K2SO4 (293 K) | experimental | static permittivity 5.9
S (along b, 298 K) | experimental | static permittivity 3.97
CdS (hexagonal, in the basal plane) | experimental | static permittivity 9.4
TiTe3O8 (ceramic, microwave, about 5 GHz, over 95% dense) | experimental | static permittivity 50
AlN (approximate value) | experimental | static permittivity 9
MgTa2O6 (ceramic, at microwave frequencies) | experimental | static permittivity 30.3
Sr(Mg0.3333Nb0.6667)O3 (ceramic, Mn-doped, at 10.3 GHz) | experimental | static permittivity 33
ZrO2 (film, tetragonal, approximate, layer in ZrO2/Al2O3/ZrO2 capacitor stack) | experimental | static permittivity 40
ZnO (P63mc, film, wurtzite, along c) | experimental | static permittivity 8.59
Bi0.5Na0.5TiO3 (ceramic) | experimental | static permittivity 302
Bi2Zn0.6667Nb1.3313V0.002O7 (ceramic, at microwave frequency) | experimental | static permittivity 78.5
Ca0.71Nd0.29Ti0.71Al0.29O3 (ceramic, at microwave frequency) | experimental | static permittivity 45
TiO2 (P42/mnm, rutile, at 10 kHz-1 MHz, along c, 300 K) | experimental | static permittivity 170
ZnAl2O4 (ceramic, spinel, at microwave frequency) | experimental | static permittivity 8.5
BaTiO3 (constant stress, [111]-poled multidomain, 5.5 um domains, along [111], 298 K) | experimental | static permittivity 2762
LiNbO3 (trigonal, constant strain (clamped), along c) | experimental | static permittivity 29
Ge (at 500 Hz to 30 GHz, 298 K) | experimental | static permittivity 15.8
AlO(OH) (diaspore, at radio frequency, along a) | experimental | static permittivity 7.7
AlN (film, clamped, sputtered film on Si, along c) | experimental | static permittivity 10.2
Na0.5K0.5NbO3 (component 11, poled) | experimental | static permittivity 938
CaSO4(H2O)2 (gypsum, smallest value in the (010) plane) | experimental | static permittivity 5
LiGaO2 (orthorhombic, point group mm2, unclamped (constant stress), along b) | experimental | static permittivity 6.18
NH4H2PO4 (tetragonal, free (constant stress), in the basal plane) | experimental | static permittivity 56
PbTiO3 (film, 0.5-2 um film on platinum coated silicon, 298 K) | experimental | static permittivity 100